Experimental results

composition & method & diffusion prefactor D0 [cm²/s] \\
\hline
TiAl (γ, Ti-(53-56) at.% Al, for Al) & experiment & 211 \\
Ce (Fm-3m, γ (fcc, A1), for Ce, 801 to 965 K) & experiment & 0.55 \\